Measured properties

- Re3I9 (P21/m, shorter of two Re-Re distances, for Re-Re): bond length (experimental) 2.44 Å
- TiO2 (I41/amd, anatase, for Ti-O): bond length (experimental) 1.934 Å
- Pd17Se15 (cP64, Pd(3) square site to Se(2), for Pd-Se): bond length (experimental) 2.44 Å
- TbS (Fm-3m, NaCl type (B1), for Tb-S): bond length (experimental) 2.76 Å
- Cd (hcp, for Cd-Cd): bond length (experimental) 2.973 Å
- BaPt4Ge12 (Im-3, filled skutterudite, shorter edge of Ge4 ring, for Ge-Ge): bond length (experimental) 2.4906 Å
- Al2SiO5 (P-1, kyanite, mean, octahedral Al3 site, for Al-O): bond length (experimental) 1.918 Å
- HoP5O14 (C2/c, monoclinic II, mean over coordination polyhedron, for Ho-O): bond length (experimental) 2.344 Å
- P4S3 (Pnma, other two P-P bonds in basal triangle, for P-P): bond length (experimental) 2.26 Å
- ZrI3 (for Zr-I): bond length (experimental) 2.91 Å
- YBa2(Cu0.93Co0.07)3O7 (powder, tetragonal, short Co-O shell around Co dopant; oxygen content 7-delta, for Co-O): bond length (experimental) 1.81 Å
- Ir (fcc, for Ir-Ir): bond length (experimental) 2.715 Å
- CaPd3O4 (Pm-3n, powder, NaxPt3O4 type, for Ca-O): bond length (experimental) 2.488 Å
- SiO2 (P42/mnm, stishovite, for Si-O): bond length (experimental) 1.778 Å
- TiBr4 (intramolecular bond in molecular crystal, for Ti-Br): bond length (experimental) 2.29 Å
- Nd (h.c.p. (c = 11.799 A), below 862 C, for Nd-Nd, 298 K): bond length (experimental) 3.63 Å